Values from experiment

According to lab measurements, Yb2BaNiO5 (ceramic, microwave frequency) has a static permittivity of 9.1.

According to lab measurements, HIO3 (component eps22, at 1 kHz, along b, 298 K) has a static permittivity of 12.4.

In the laboratory, SiO2 (amorphous, film, wet thermal oxidation, at 1 MHz) shows a static permittivity of 3.82.

In the laboratory, Al2O3 (ceramic, representative value for sintered bodies) shows a static permittivity of 9.2.

In the laboratory, ZnO (in the basal plane) shows a static permittivity of 8.15.

According to lab measurements, GaAs (unclamped, low frequency) has a static permittivity of 13.2.

In the laboratory, BaSO4 (barite, at about 100 MHz, along a) shows a static permittivity of 7.65.

According to lab measurements, SiO2 (amorphous, at 100 MHz, fused quartz, 293 K) has a static permittivity of 3.75.

In the laboratory, Ga2O3 (C2/m, β (monoclinic)) shows a static permittivity of 10.

In the laboratory, Ca0.6Nd0.4Ti0.6Ga0.4O3 (ceramic, at microwave frequency) shows a static permittivity of 44.

In the laboratory, BaBi0.45(CoTi)1.2Fe9.15O19 (ceramic, M-type hexaferrite, at 10 MHz, sintered at 900 C, 298 K) shows a static permittivity of 21.24.

In the laboratory, C (Fd-3m, diamond, synthetic, type I) shows a static permittivity of 5.7.

In the laboratory, SiO2 (α-quartz, constant stress, in the basal plane) shows a static permittivity of 4.5.

In the laboratory, SrSO4 (celestite, along b) shows a static permittivity of 18.5.

According to lab measurements, Ta2O5 (film, reactively sputtered, 100-200 nm thick) has a static permittivity of 26.

In the laboratory, Mn2O3 (film, crystalline film) shows a static permittivity of 5.1.